Reported measurements

composition & method & Young's modulus [GPa] \\
\hline
Au (film, evaporated film) & experiment & 80 \\
B4C & experiment & 450 \\
CaF2 (Fm-3m, fluorite, along [110]) & experiment & 101 \\
C (diamond, manufactured, semiconducting) & experiment & 1160 \\
K2Ti6O13 (whiskers) & experiment & 274.4 \\
Mg (maximum over crystal directions) & experiment & 51 \\
W2C & experiment & 411.88 \\
Al2O3 (ceramic, commercial ceramic, density 3.90 g/cm3) & experiment & 370 \\